Cu (isothermal) by measurement -> bulk modulus 137.4 GPa
In by measurement -> bulk modulus 37 GPa
Cu (isothermal, converted from measured adiabatic values, 800 K) by measurement -> bulk modulus 120.2 GPa
PbTe by measurement -> bulk modulus 40.1 GPa